Laboratory data

composition	elastic constant C11 (experimental) [GPa]
W (bcc)	533
Mo (Im-3m, bcc, 298 K)	440.8
InAs0.91Sb0.09 (F-43m, zinc-blende, 298 K)	73.7
SiO2 (quartz)	86.6